Measured properties

| compound | melting point [°C], lab-measured |
|---|---|
| MgCl2 | 708 |
| CsSc(SO4)2 (P321, trigonal, anhydrous alum type, incongruent) | 1110 |
| NiAs (niccolite, hexagonal) | 968 |
| P (amorphous, red) | 597 |
| Zr6Si5 (congruent) | 2250 |
| Pb5Bi12Se23 (incongruent) | 700 |
| Cu0.530Ni0.470 (nominal Cu-45 wt% Ni) | 1220 |
| ZrPd2 | 1600 |
| Ga6Gd (incongruent) | 406 |
| P2S5 | 288 |
| GaBr3 | 122 |
| Ag2S | 842 |
| InAsTe (cubic, incongruent) | 680 |
| CdSm2S4 (I-43d, Th3P4 type, congruent) | 1590 |
| CoGa2O4 (spinel) | 1820 |
| Mg | 648 |
| ZrSiO4 (I41/amd, zircon, incongruent) | 1690 |
| Na1.67Mn0.61Ti1.37F7 (face-centred cubic, pyrochlore-like, approximate) | 720 |
| UCu5 (incongruent, peritectic decomposition) | 1050 |
| K2V5F17 (incongruent) | 920 |
| ZrO2 (cubic) | 2720 |
| InAs (F-43m, zincblende, at 0.33 atm vapour pressure) | 943 |
| Na3NO3(OH)2 | 272 |
| Tb2Ge2Se7 | 990 |